composition, source, activation energy of diffusion [kJ/mol]
"Si3N4 (β, lattice diffusion, β with some α, for Si, 1763 to 2023 K)", measured, 390
"Fe10.4Co89.6 (polycrystal, fcc, ferromagnetic, for Co, 1073 to 1283 K)", measured, 251
"Co (ferromagnetic range, for Fe, 1081 to 1393 K)", measured, 260
"Te (for Te, in the basal plane, 578 to 673 K)", measured, 195